Task: give the experimental result for Ca(Li0.2833Nb0.5667Sn0.15)O3 (ceramic, microwave frequency, oxygen-deficient O3-δ).
Answer: static permittivity 25

Task: give the experimental result for SiO2 (amorphous, at 0.3-10 GHz, 298 K).
Answer: static permittivity 3.8

Task: give the experimental result for CaTiO3 (ceramic, at 7 GHz).
Answer: static permittivity 170

Task: give the experimental result for V2O5.
Answer: static permittivity 14

Task: give the experimental result for SrTiO3 (Pm-3m, ceramic, cubic perovskite, approximate).
Answer: static permittivity 300

Q: What static permittivity has been measured for C (Fd-3m, film, diamond, CVD diamond)?
A: 5.5.

Task: give the experimental result for Zr1.0Ti0.8Sn0.2O4 (ceramic, at 1 GHz, microstructure not optimised).
Answer: static permittivity 38

Q: What static permittivity has been measured for Ba4.2Nd9.2Ti18O54 (ceramic, at 1 MHz, randomly oriented grains)?
A: 87.

Q: What static permittivity has been measured for AlN (ceramic, at MHz, commercial sintered ceramic)?
A: 8.6.

Task: give the experimental result for Ba3(VO4)2 (ceramic, microwave frequency, sintered at 1600 C).
Answer: static permittivity 11

Q: What static permittivity has been measured for Ba2NaNb5O15 (orthorhombic tungsten bronze, along b, 298 K)?
A: 246.

Q: What static permittivity has been measured for Ba3Mg0.7Co0.3Ta1.4Nb0.6O9 (ceramic, at microwave frequencies)?
A: 27.

Task: give the experimental result for BeO (ceramic, purity >99.5%, 1 MHz and below).
Answer: static permittivity 7.1

Q: What static permittivity has been measured for NH4H2PO4 (in the basal plane, 298 K)?
A: 56.

Task: give the experimental result for PbNb2O6 (constant stress, eps33, along c).
Answer: static permittivity 225

Task: give the experimental result for TbFeO3 (real part, at submillimetre wavelengths (100-1000 GHz), near F-mode AFMR, along c, 300 K).
Answer: static permittivity 26